ZrSiO4 (I41/amd, zircon, specific gravity of natural mineral) | lab-measured | density 4.7 g/cm³
H2O (ice VI, high-pressure phase at atmospheric pressure, 100 K) | lab-measured | density 1.31 g/cm³
K1.67Na0.33B4O5(OH)4(H2O)3 (hexagonal) | lab-measured | density 1.83 g/cm³
SrBr2(H2O)6 (P321) | lab-measured | density 2.386 g/cm³
SrFe12O19 (M-type hexagonal ferrite, flame-fusion crystal, SrO:Fe2O3 1:5.8, 4% Fe2+) | lab-measured | density 5.11 g/cm³
Ru11B8 (orthorhombic, theoretical density from lattice) | lab-measured | density 10.69 g/cm³
KCa4(Si4O10)2F(H2O)8 (apophyllite, specific gravity of mineral) | lab-measured | density 2.35 g/cm³
C (amorphous, film, ta-C, hydrogen-free, 80-88% sp3) | lab-measured | density 3.1 g/cm³
Ba(Co0.5Nb0.5)O3 (perovskite-type) | lab-measured | density 6.48 g/cm³
MgHAsO4(H2O)7 (roesslerite) | lab-measured | density 1.9 g/cm³
PuSi (Pnma, FeB type, from X-ray cell) | lab-measured | density 10.15 g/cm³
Rb3(AlS2)3(GeS2)7 (monoclinic, calculated from X-ray cell, 190 K) | lab-measured | density 2.866 g/cm³